Experimental results

Researchers measured Fe (α, paramagnetic range, extrapolated to zero Zn concentration, for Zn, 1068 to 1169 K) and found that its diffusion prefactor D0 is 60 cm²/s. Researchers measured Ni (below Curie point, best fit to compiled data, for H) and found that its diffusion prefactor D0 is 0.0048 cm²/s. When Au (polycrystal, for Au, 993 to 1273 K) is measured, the diffusion prefactor D0 is 0.14 cm²/s. When MgO (Fm-3m, rocksalt, doped with 2700 ppm Sc, for Cr) is measured, the diffusion prefactor D0 is 3.6e-06 cm²/s. Researchers measured Si (intrinsic diffusivity, negatively charged vacancy component, for As) and found that its diffusion prefactor D0 is 23 cm²/s. When Ta (bcc, dilute limit, for T) is measured, the diffusion prefactor D0 is 0.00038 cm²/s. When V0.995Zr0.005 (polycrystal, for V, 1578 to 1888 K) is measured, the diffusion prefactor D0 is 86 cm²/s. Researchers measured Cd (for Zn, along c, 428 to 593 K) and found that its diffusion prefactor D0 is 0.13 cm²/s.